[measured] Zn4Si2O7(OH)2(H2O) (hemimorphite, isotropic aggregate, Hill average from single-crystal moduli): transverse speed of sound = 2.8 km/s
[measured] W (along [111], 293 K): transverse speed of sound = 2.82 km/s
[measured] BeO (isotropic average): transverse speed of sound = 7.11 km/s
[measured] Mg2TiO4 (Fd-3m, polycrystal, spinel): transverse speed of sound = 4.67 km/s
[measured] Ba2NaNb5O15 (polarised along b, along a): transverse speed of sound = 3.65 km/s
[measured] Pb5(GeO4)(VO4)2 (polarised along z, along y): transverse speed of sound = 1.49 km/s
[measured] CaMgSi2O6 (C2/c, pyroxene (diopside)): transverse speed of sound = 4.51 km/s
[measured] Al2O3 (R-3c, α-Al2O3, Hill average of single-crystal constants, 298 K): transverse speed of sound = 6.4 km/s
[measured] PbI2 (P-3m1, CdI2 type, Hill average of single-crystal elastic constants, 298 K): transverse speed of sound = 1.03 km/s